Measured properties

By experiment, one obtains for Hg2Cl2 (calomel, polarised along [010], along [100], 293 K) a transverse speed of sound of 1.3054 km/s.

Measurements on Mg0.9Fe0.1SiO3 (orthopyroxene, 298 K) yield a transverse speed of sound of 4.82 km/s.

Measurements on CsAl(SO4)2(H2O)12 (Hill average of single-crystal constants, 298 K) yield a transverse speed of sound of 2.024 km/s.

By experiment, one obtains for RbCaF3 (Pm-3m, cubic perovskite, isotropic Hill average of measured single-crystal elastic constants, 298 K) a transverse speed of sound of 2.821 km/s.

Measurements on Nd3Ga5O12 (Ia-3d, garnet, Hill average of single-crystal elastic constants, 293 K) yield a transverse speed of sound of 3.554 km/s.

By experiment, one obtains for CdTe (F-43m, zincblende, TA1 branch, along [110]) a transverse speed of sound of 1.19 km/s.

By experiment, one obtains for CaCO3 (calcite) a transverse speed of sound of 3.39 km/s.

By experiment, one obtains for Li2GeO3 (polarised along c, along b) a transverse speed of sound of 4.04 km/s.

By experiment, one obtains for (ZrO2)0.835(Y2O3)0.165 (Fm-3m, fluorite, Hill average from single-crystal constants, 298 K) a transverse speed of sound of 3.925 km/s.

By experiment, one obtains for FeS2 (Pa-3, pyrite) a transverse speed of sound of 5.18 km/s.

By experiment, one obtains for CaO (Fm-3m, polycrystal, lime, 98% dense, 298 K) a transverse speed of sound of 4.812 km/s.

Measurements on Cu (isotropic average from elastic moduli, 298 K) yield a transverse speed of sound of 2.35 km/s.

Measurements on (Mg0.92Fe0.075)2SiO4 (olivine, Hill average of single-crystal constants, 298 K) yield a transverse speed of sound of 4.892 km/s.

By experiment, one obtains for AlSb a transverse speed of sound of 2.84 km/s.

By experiment, one obtains for Nd a transverse speed of sound of 1.4 km/s.

By experiment, one obtains for Ba2YbAlO5 (ceramic) a transverse speed of sound of 2.625 km/s.